formula	superconducting temperature (lab-measured) [K]
Pd5As3	1.95
Rb0.33WO3	2.05
MgB2 (polycrystal, onset, sintered bulk with minor MgO)	39.25
Sr0.9La0.1CuO2 (infinite-layer)	43
Bi2Sr2Ca2Cu3O10 (Bi2223, approximate)	110
Mo (pure, free of iron)	0.92
Pb	7
URu2Si2 (I4/mmm, ThCr2Si2 type)	0.8
Ba0.6K0.4BiO3 (x about 0.4)	30
Nb3Al (Pm-3n, A15, highest reported, composition may deviate from 3:1)	18.8
URhGe (polycrystal, approximate, broad transition, high-purity sample)	0.25
HgBa2CaCu2O6 (Hg-1212, approximate, typical value)	120
Tl2Ba2Ca2Cu3O10 (ceramic, Tl-2223, tetragonal, diamagnetic onset, post-annealed at 750 C in evacuated quartz, nominal Tl1.7Ba2Ca2.3Cu3Oz)	130
K1.5Rb1.5C60	24
Nb0.9Th0.1B2.5 (P6/mmm, AlB2 type)	7
Zn (hexagonal)	0.91